Si (p-type, 1.5 MeV electron irradiation at 80 K, after warming to room temperature, for divacancy) | experimental | defect level above the valence band 0.21 eV